Eg(CsBa₂GeS₄Cl) = 3.33 eV. TlS is a semiconductor whose bandgap is about 0.9 eV.